Experimental results

AlAs (cubic, transverse, 4.2 K) was studied experimentally, and its electron mass equals 0.19 m_e.